Reported measurements

- TiO2 (P42/mnm, rutile): bulk modulus (measured) 208 GPa
- GaP (F-43m, zincblende, 300 K): bulk modulus (measured) 90 GPa
- SrSe (6-coordinate): bulk modulus (measured) 45 GPa
- La2CuO4 (orthorhombic, from single-crystal elastic constants, 297 K): bulk modulus (measured) 112 GPa
- Kr (solid): bulk modulus (measured) 3.5 GPa
- CaO (Fm-3m, lime, adiabatic, 298 K): bulk modulus (measured) 115 GPa
- Ge (298 K): bulk modulus (measured) 70 GPa
- CuGaSe2 (I-42d, chalcopyrite): bulk modulus (measured) 71 GPa
- InSb (from single-crystal elastic constants, 298 K): bulk modulus (measured) 47 GPa
- SiO2 (P42/mnm, rutile, 300 K): bulk modulus (measured) 298 GPa
- LiF (Fm-3m, rocksalt, isothermal, from compiled elastic constants, 298 K): bulk modulus (measured) 66 GPa
- AgGaS2 (I-42d, chalcopyrite): bulk modulus (measured) 60 GPa
- C70 (monoclinic (mc), 185 K): bulk modulus (measured) 13 GPa
- C70 (mcc, 185 K): bulk modulus (measured) 13 GPa
- H2O (ice I, adiabatic, 270 K): bulk modulus (measured) 8.7 GPa
- LuFe2O4 (powder, M2 monoclinic high-pressure form, high-pressure phase, recoverable at ambient pressure; equation-of-state fit, 50 K): bulk modulus (measured) 157 GPa
- TlBr (adiabatic, 298 K): bulk modulus (measured) 22 GPa
- KBr: bulk modulus (measured) 15 GPa
- NaCl (Fm-3m, halite): bulk modulus (measured) 25 GPa
- Mg0.89Si0.89Al0.22O3 (perovskite, K' fixed at 4, fitted to 29-69 GPa data, 298 K): bulk modulus (measured) 276 GPa
- B (R-3m, β-rhombohedral (R-105)): bulk modulus (measured) 185 GPa
- Al2O3 (R-3c, ceramic, α (corundum), 99.9% pure): bulk modulus (measured) 234 GPa
- NiO: bulk modulus (measured) 191 GPa
- ZnO (P63mc, wurtzite): bulk modulus (measured) 139 GPa